Measured properties

Experiment gives CdTe (film, p-type polycrystalline film, maximum reported) a hole mobility of 5 cm²/(V s). Experiments find that CdTe has a hole mobility of 120 cm²/(V s). Experiment gives GaAs (F-43m, zincblende, 300 K) a hole mobility of 402 cm²/(V s). Experiment gives AlSb (F-43m, zinc blende, intrinsic or lightly doped, 300 K) a hole mobility of 420 cm²/(V s). Experiment gives SrCu2O2 (film, 6.1e+17 carriers per cm³, p-type) a hole mobility of 0.46 cm²/(V s). Experiment gives CdTe (film, device-grade material) a hole mobility of 60 cm²/(V s). Experiments find that GaAs (F-43m, zincblende, drift, 300 K) has a hole mobility of 400 cm²/(V s). Experiments find that GaSb (1.7e+17 carriers per cm³, p-type, grown by vertical Bridgman) has a hole mobility of 610 cm²/(V s). Experiments find that Cu2SnS3 (F-43m, film, 3.1e+19 carriers per cm³, cubic) has a hole mobility of 11 cm²/(V s). Experiments find that CoAs3 (8e+17 carriers per cm³, skutterudite, 298 K) has a hole mobility of 320 cm²/(V s). Experiment gives Si (impurity concentration 1e16 cm-3, 300 K) a hole mobility of 460 cm²/(V s). Experiments find that Si0.5Ge0.5 (approximate, minimum against composition, 298 K) has a hole mobility of 130 cm²/(V s). Experiment gives Si (weak doping limit, 300 K) a hole mobility of 450 cm²/(V s). Experiment gives ZnO (film, 2.2e+16 carriers per cm³, p-type, N-doped) a hole mobility of 0.82 cm²/(V s). Experiments find that Cu2O (p-type, layer formed by oxidation at 1000 C) has a hole mobility of 90 cm²/(V s). Experiments find that GaAs (film, 1.4e+19 carriers per cm³, p-type, Si- or Ge-doped, LPE layer, Hall) has a hole mobility of 40 cm²/(V s).